Experimental results

Experiments find that Al (polycrystal, 293 K) has a Young's modulus of 69.6 GPa.

Experiments find that Cu0.7217Mn0.2783 (290 K) has a Young's modulus of 117.6 GPa.

Experiments find that S has a Young's modulus of 19.4 GPa.

Experiment gives ZrSiO4 (zircon, 1423 K) a Young's modulus of 98.1 GPa.

Experiment gives GaAs (computed from single-crystal stiffnesses, along [111]) a Young's modulus of 141.2 GPa.

Experiment gives Th (polycrystal, approximate value, 298 K) a Young's modulus of 78.45 GPa.

Experiments find that Ag (fcc) has a Young's modulus of 81 GPa.

Experiments find that Pb (average modulus) has a Young's modulus of 15.2 GPa.